CuBi2O4 is a semiconductor. Its band gap is 1.75 eV. Another example is CuHgSCl, with a band gap of 1.52 eV.